Values from experiment

According to lab measurements, NiP2 (monoclinic) has a monoclinic angle β of 126.2 °. In the laboratory, Ho2Co3Ge5 (Lu2Co3Si5 type) shows a monoclinic angle β of 91.9 °. In the laboratory, TaSe3 (monoclinic) shows a monoclinic angle β of 106.26 °. In the laboratory, Ca4Si3O9(OH)2 (foshagite) shows a monoclinic angle β of 106.4 °. In the laboratory, ZnVSe2O7 (monoclinic) shows a monoclinic angle β of 117.07 °. According to lab measurements, Ca2Mg5Si8O22(OH)2 (tremolite, I2/m cell setting) has a monoclinic angle β of 106.6 °. According to lab measurements, Mg3(AsO4)2(H2O)8 (hoernesite) has a monoclinic angle β of 104.9 °. In the laboratory, Fe1.5SiO4 (laihunite, subcell of distorted olivine-type superstructure, natural sample) shows a monoclinic angle β of 91 °. According to lab measurements, VO2 (M2 monoclinic) has a monoclinic angle β of 91.88 °. According to lab measurements, RbDy(WO4)2 (monoclinic) has a monoclinic angle β of 99 °. According to lab measurements, MnBr2(H2O)2 (298 K) has a monoclinic angle β of 97.62 °. According to lab measurements, HfMo2O8 (monoclinic high-pressure polymorph, metastable, quenched from 2.15 GPa and 560 C) has a monoclinic angle β of 122.35 °. In the laboratory, Ca8Al4(OH)24(CO3)0.78Cl1.30(OH)1.14(H2O)11.02 (hydrocalumite) shows a monoclinic angle β of 104.32 °. In the laboratory, Sr3UO6 (monoclinic) shows a monoclinic angle β of 90.192 °. In the laboratory, Er5S7 (monoclinic) shows a monoclinic angle β of 104.75 °. According to lab measurements, Rb2Cu(SO4)2(H2O)6 (Tutton's salt, 77 K) has a monoclinic angle β of 105.4 °. In the laboratory, (La0.18Sm0.20Dy0.18Er0.18Y0.26)2O3 (powder, B-type (monoclinic, Sm2O3 type), laser melted, annealed 60 days, 298 K) shows a monoclinic angle β of 100.65 °. According to lab measurements, KCrP2O7 (NaFeP2O7 (I) type) has a monoclinic angle β of 106.53 °. According to lab measurements, MgAl2(SO4)4(H2O)22 (pickeringite) has a monoclinic angle β of 95 °. According to lab measurements, Pu (β (monoclinic)) has a monoclinic angle β of 92.13 °. In the laboratory, CrCsHP3O10 shows a monoclinic angle β of 117.1 °. According to lab measurements, K3Dy(PO4)2 (296 K) has a monoclinic angle β of 90.866 °. According to lab measurements, La(OH)2Cl (1s monoclinic) has a monoclinic angle β of 113.83 °. In the laboratory, Pb4MnSb6S14 (monoclinic) shows a monoclinic angle β of 91.89 °. In the laboratory, Na6MgB24O40(H2O)22 (rivadavite) shows a monoclinic angle β of 106 °. In the laboratory, Se (α, monoclinic) shows a monoclinic angle β of 90.82 °. According to lab measurements, CaSnSiO5 (malayaite) has a monoclinic angle β of 113.3 °. In the laboratory, CsBe2(BO3)F2 shows a monoclinic angle β of 109.7 °. According to lab measurements, AsS (realgar, 298 K) has a monoclinic angle β of 106.55 °. According to lab measurements, Pb(UO2)(TeO3)2 (moctezumite) has a monoclinic angle β of 93.71 °. According to lab measurements, ThSiO4 (huttonite) has a monoclinic angle β of 104.55 °. In the laboratory, K0.35Na0.65AlSi3O8 (powder, high-temperature monoclinic alkali feldspar, synthetic) shows a monoclinic angle β of 116.2 °.